Laboratory data

composition	density (experimental) [g/cm³]
PrSF (P4/nmm, tetragonal PbFCl type)	5.97
BPO4 (I-4, high-cristobalite type)	2.802
Ca3ZrSi2O9 (P21/c, baghdadite, from X-ray cell)	3.48
PbS2O6(H2O)4 (trigonal)	3.22
FeO	5.74
FeO(OH) (goethite, mineral specific gravity)	4.37
SiO2	2.27
Bi (298 K)	9.86
U6Ni (tetragonal)	17.6
Zr (hcp, 293 K)	6.51
Cu3.39Fe0.61S4 (P-3m1, nukundamite, directly measured density)	4.49
MgAl2O4 (given as specific gravity)	3.6